Al (Fm-3m, fcc, from elastic data, elastic) was studied experimentally, and its Debye temperature equals 438 K.
As measured, C (Fd-3m, diamond, Debye fit where cv is half the Dulong-Petit value, calorimetric) is found to have a Debye temperature of 1860 K.
As measured, AgCl (at T about half the Debye temperature, calorimetric) is found to have a Debye temperature of 180 K.
As measured, CsI (Pm-3m, CsCl type, calorimetric) is found to have a Debye temperature of 120 K.